By experiment, one obtains for EuSc2S4 (151Eu, Eu2+, against Eu2O3, for Eu, 298 K) an isomer shift of -13 mm/s.